Experimental results

| formula | heat capacity [J/(mol K)], lab-measured |
|---|---|
| Mg2Si (298 K) | 67.9 |
| W (298 K) | 24.31 |
| W (Im-3m, bcc, 293 K) | 26.18 |
| Sn (298 K) | 25.6 |
| Sr | 25.9 |
| Nb (Im-3m, bcc, 298 K) | 25.3 |
| Ru (mean over range, 273 to 373 K) | 23.7 |
| Tl (solid) | 26.6 |
| Na2Te (Fm-3m, C1 type, 298.15 K) | 77.3 |
| CaSO4 (anhydrite) | 106 |
| Rh (contains traces of Ir; mean over range, 283 to 370 K) | 24.99 |
| Be (at 273 or 293 K) | 16.9 |
| CaSO4(H2O)2 (gypsum, 297.5 K) | 183 |
| Be (mean over 0 to 100 C, 273 to 373 K) | 16.7 |
| Pd (99.5% purity, 273 to 373 K) | 25.9 |
| Cu2O (298 K) | 65.3 |
| Fe (approximate value) | 24.6 |
| Os (hexagonal, 298 K) | 24.9 |
| Be2SiO4 (298.15 K) | 95.563 |
| V3Si (polycrystal, about 99% pure, 1% V5Si3, 298.15 K) | 91.38 |
| Zn (mean over 20 to 100 C, 293 to 373 K) | 26.8 |
| Se (298 K) | 25.363 |
| Cs (Im-3m, bcc, 298 K) | 31.9 |
| K2S (298 K) | 74.7 |